Reported measurements

compound, source, Young's modulus [GPa]
CaF2 (polycrystal), experimental, 111
"Pd77.5Cu6Si16.5 (amorphous, annealed)", experimental, 94
"Si3N4 (ceramic, dense, hot-pressed with 5 wt% Yb2O3 sintering additive)", experimental, 330
"U0.85Pu0.15N (Fm-3m, polycrystal, NaCl type, adiabatic, porosity fit at zero porosity, 298 K)", experimental, 280
"Al (polycrystal, >99.5% pure, annealed, 298 K)", experimental, 69
"Ti (polycrystal, annealed)", experimental, 114
"SiO2 (amorphous, film)", experimental, 76.7
"Al2O3 (ceramic, typical structural ceramic, 298 K)", experimental, 380
"Cu (C11000 commercial-purity copper, hard temper, 296 K)", experimental, 117
"Al2O3 (fiber, 298 K)", experimental, 470
Si3N4 (α (trigonal)), experimental, 320
"Pt0.552Rh0.448 (30 wt% Rh, 673 K)", experimental, 251